Measured properties

As measured, Fe (Im-3m, α (bcc), deduced from annealing stage III after irradiation) is found to have a vacancy migration energy of 0.5 eV.
As measured, NaBr (for Br) is found to have a vacancy migration energy of 1.18 eV.
AgCl (for Ag) was studied experimentally, and its vacancy migration energy equals 0.27 eV.
As measured, Si (monovacancy, approximate value, for Si) is found to have a vacancy migration energy of 0.5 eV.
MgO (for O) was studied experimentally, and its vacancy migration energy equals 2.61 eV.
Mg (wires cold-worked at -79 C, recovery near room temperature assigned to single vacancies) was studied experimentally, and its vacancy migration energy equals 0.52 eV.
Cu (fcc) was studied experimentally, and its vacancy migration energy equals 0.71 eV.
As measured, GaAs (for Ga) is found to have a vacancy migration energy of 2.1 eV.
As measured, RbI (for I) is found to have a vacancy migration energy of 1.6 eV.
Si (neutral vacancy, under reverse bias) was studied experimentally, and its vacancy migration energy equals 0.45 eV.
As measured, CsI (for Cs) is found to have a vacancy migration energy of 0.573 eV.
As measured, Ge (p-type, Ga- or In-doped; annealing stage I assigned to single vacancy, 80 to 140 K) is found to have a vacancy migration energy of 0.1 eV.